Values from experiment

formula & method & bulk modulus [GPa] \\
\hline
MnO (isothermal, 500 K) & experiment & 141 \\
Al (298 K) & experiment & 76 \\
CsCl & experiment & 18 \\
CsF (Fm-3m, NaCl structure, 298 K) & experiment & 24 \\
NaNbO3 (298 K) & experiment & 158 \\
CsFe(SO4)2(H2O)12 (alum, from single-crystal elastic constants, 298 K) & experiment & 20 \\
CoO (from compression data, NaCl pressure scale) & experiment & 170 \\
NaI (from measured single-crystal elastic constants, 300 K) & experiment & 16 \\
MgO (Fm-3m, rock salt, adiabatic, from single-crystal elastic constants, 293 K) & experiment & 163 \\
GaN (hexagonal, Voigt average of measured single-crystal stiffnesses) & experiment & 210 \\
Fe (Im-3m, bcc, 300 K) & experiment & 166 \\
V3Ge (Pm-3n, A15, adiabatic, 4 K) & experiment & 177 \\
Cu3Au (cubic, from single-crystal elastic constants, 300 K) & experiment & 152 \\
NH4Cl (solid, 250 K) & experiment & 17 \\
CsI & experiment & 12 \\
Ag0.961Al0.039 (294 K) & experiment & 104 \\